NaH₃(SeO₃)₂'s band gap is 4.95 eV.

What is the band gap of Hg₄Na? It has none, as it is a metal.